Values from experiment

Be3Al2Si6O18 (P6/mcc, at 589 nm, beryl, natural heliodor, 0.64 wt% Fe2O3, alkali-free, along c) | lab-measured | refractive index 1.6
K2PdCl4 (at 589 nm, tetragonal, in the basal plane) | lab-measured | refractive index 1.7
NaF (at 750 nm) | lab-measured | refractive index 1.3
SiC (α, wurtzite, 300 K) | lab-measured | refractive index 2.6
NaCaB5O6(OH)6(H2O)5 (P-1, at 589 nm, ulexite, middle principal value) | lab-measured | refractive index 1.5
Na2Mg2Si2O7 (at 589 nm, middle principal value) | lab-measured | refractive index 1.6
S (at 589 nm, orthorhombic, single value) | lab-measured | refractive index 2
Ca(UO2)2Si6O15(H2O)5 (at 589 nm, haiweeite, single listed value) | lab-measured | refractive index 1.6